Values from experiment

Hg0.845Cd0.155Te (semimetallic inverted state) by measurement -> gap (negative if inverted) -7.1 meV
HgTe (300 K) by measurement -> gap (negative if inverted) -122 meV
Hg0.89Cd0.11Te (77 K) by measurement -> gap (negative if inverted) -50 meV